Laboratory data

## SiO2 (amorphous, at 486.1 nm, synthetic fused silica)
Lab-measured results
refractive index: 1.4631

## NaF (at 10000 nm, cubic)
Lab-measured results
refractive index: 1.24

## AlAs0.56Sb0.44 (film, at 1550 nm, lattice-matched to InP)
Lab-measured results
refractive index: 3.05

## NaCl (at 589 nm, halite)
Lab-measured results
refractive index: 1.54

## Li(N2H5)BeF4 (at 1060 nm, along c, 298 K)
Lab-measured results
refractive index: 1.3983

## HfO2 (film, visible)
Lab-measured results
refractive index: 1.93

## Na2HPO4(H2O)12 (Cc, at 589 nm, monoclinic, middle principal value)
Lab-measured results
refractive index: 1.436

## SiC (at 589 nm, carborundum (uniaxial), in the basal plane)
Lab-measured results
refractive index: 2.65

## CuSO4(H2O)5 (at 589 nm, triclinic, middle principal value, 298 K)
Lab-measured results
refractive index: 1.5367

## CaSO4 (Cmcm, at 589 nm, anhydrite, middle principal value, 781 K)
Lab-measured results
refractive index: 1.5728

## K2SeO4 (at 589 nm, orthorhombic, least principal value, 298 K)
Lab-measured results
refractive index: 1.535

## MgSO4(H2O)7 (at 589 nm, epsomite, least principal value)
Lab-measured results
refractive index: 1.43